Experimental results

In the laboratory, Ba2YCu3O7 (orthorhombic anion-deficient perovskite) shows a superconducting temperature of 93 K.